Values from experiment

## Mg2NiH4 (β', for H, 518 to 535 K)
Lab-measured results
activation energy of diffusion: 860 meV